Laboratory data

- Y2O3 (ceramic, extrapolated to zero porosity, 298 K): Poisson's ratio (lab-measured) 0.28
- Cd (polycrystal, hexagonal): Poisson's ratio (lab-measured) 0.3
- AlN (ceramic, hot pressed without additives, near theoretical density): Poisson's ratio (lab-measured) 0.238
- FeS2 (Pa-3, pyrite): Poisson's ratio (lab-measured) 0.137